Reported measurements

formula	formation enthalpy (experimental) [kcal/mol]
OsO4 (298 K)	-93
TlI (from solid iodine)	-30
CaH2 (298 K)	-46
Ni3N	1.9
Na2HPO3 (298 K)	-337
UO2 (298 K)	-259
(NH4)2CrO4 (298 K)	-277
Mg2Pb (298 K)	-12
TaN (298 K)	-59
Ca3P2	-120
Hg8Na7 (298 K)	-84
SrMoO3 (298 K)	-306
Ca2SiO4 (β, 298 K)	-538
CaS (298 K)	-114
Zn(OH)2 (II (unstable), 298 K)	-153
PuI3 (298 K)	-130